Laboratory data

[lab-measured] MnSi (P213, B20): density = 5.826 g/cm³
[lab-measured] BeTe: density = 5.09 g/cm³
[lab-measured] KCa4(Si4O10)2F(H2O)8 (apophyllite, specific gravity of mineral): density = 2.35 g/cm³
[lab-measured] Li3N: density = 1.28 g/cm³
[lab-measured] Ag2Te: density = 8.32 g/cm³
[lab-measured] AsS (realgar): density = 3.58 g/cm³
[lab-measured] La4Ni3O10 (Fmmm, powder, from literature cell parameters, 298 K): density = 7.16 g/cm³
[lab-measured] CuWO4 (P-1, distorted wolframite, X-ray density): density = 7.79 g/cm³
[lab-measured] ZrO2 (ceramic, 298 K): density = 5.8 g/cm³
[lab-measured] Al2O3 (sapphire, lightly Ti-doped (Ti:sapphire)): density = 3.98 g/cm³
[lab-measured] CrSb (hexagonal): density = 7.08 g/cm³
[lab-measured] PbAl2(CO3)2(OH)4(H2O) (dundasite): density = 3.5 g/cm³